{"formula": "Cu (fcc, electrical conductivity, 300 K)", "source": "experimental", "resistivity [μΩ cm]": 1.72}
{"formula": "YB4", "source": "experimental", "resistivity [μΩ cm]": 28.5}
{"formula": "Bi (R-3m, A7)", "source": "experimental", "resistivity [μΩ cm]": 110}
{"formula": "Sn (473 K)", "source": "experimental", "resistivity [μΩ cm]": 20}
{"formula": "OsO2 (approximate value, 300 K)", "source": "experimental", "resistivity [μΩ cm]": 60}
{"formula": "Tl (273 K)", "source": "experimental", "resistivity [μΩ cm]": 16.2}
{"formula": "Cr3C2 (rhombic)", "source": "experimental", "resistivity [μΩ cm]": 75}
{"formula": "NiSi2 (film, epitaxial on Si)", "source": "experimental", "resistivity [μΩ cm]": 30}
{"formula": "Fe65Co35", "source": "experimental", "resistivity [μΩ cm]": 30}
{"formula": "Al (polycrystal, conductivity, annealed, 99.997% pure, 293 K)", "source": "experimental", "resistivity [μΩ cm]": 2.63}
{"formula": "TiC (engineering material, density 4.5 g/cm3, 293 K)", "source": "experimental", "resistivity [μΩ cm]": 50}
{"formula": "Na (198 K)", "source": "experimental", "resistivity [μΩ cm]": 2.8}
{"formula": "Al (99.5% pure, soft, 293 K)", "source": "experimental", "resistivity [μΩ cm]": 2.86}
{"formula": "Zn (293 K)", "source": "experimental", "resistivity [μΩ cm]": 5.945}
{"formula": "Ce (polycrystal, 573.2 K)", "source": "experimental", "resistivity [μΩ cm]": 92}
{"formula": "Ag3Al (printed as conductivity, 298 K)", "source": "experimental", "resistivity [μΩ cm]": 36.4}